composition, source, melting point [°C]
Bi2Fe4O9 (incongruent), experimental, 920
CrBr3, experimental, 812
AlB12, experimental, 2150
KI, experimental, 678
La3Ga5.5Nb0.5O14, experimental, 1470
B (rhombohedral), experimental, 2077
CdSiO3 (orthorhombic), experimental, 1242
B5H11, experimental, -122